Experimental results

SiC (ceramic, α, 4.90 N load, single indentation, less cracked, pressureless sintered) | measured | Knoop hardness 21 GPa
BN (amorphous) | measured | Knoop hardness 10 GPa
(ZrO2)0.98(Y2O3)0.02 (ceramic, hot-pressed, density 6.038 g/cm3) | measured | Knoop hardness 12 GPa
(ZrO2)0.972(Y2O3)0.028 (ceramic, sintered, density 5.853 g/cm3) | measured | Knoop hardness 10 GPa
CaF2 (Fm-3m, (001) face, fluorite, along [110], 298 K) | measured | Knoop hardness 1.6 GPa
SiC | measured | Knoop hardness 24 GPa
SiC (ceramic, 1 kg load, commercial armor ceramic, density 3.15 g/cm3) | measured | Knoop hardness 28 GPa
B4Si | measured | Knoop hardness 23 GPa
C (Fd-3m, diamond, 50 g load) | measured | Knoop hardness 80 GPa
C (Fd-3m, (001) face, diamond, Type II, along [110]) | measured | Knoop hardness 89 GPa
Al2O3 (ceramic, 137.3 N load, single indentation, no surface spalling, AD995 alumina) | measured | Knoop hardness 12 GPa
MgO (Fm-3m, (001) face, rocksalt, along [110], 298 K) | measured | Knoop hardness 7.3 GPa
Si | measured | Knoop hardness 10 GPa
SiC (HK0.1, approximate) | measured | Knoop hardness 26 GPa
SiO2 (amorphous, fused silica, load 1.96 N) | measured | Knoop hardness 5.6 GPa
Al2O3 (500 gm load, approximate average over grain sizes, 298 K) | measured | Knoop hardness 18 GPa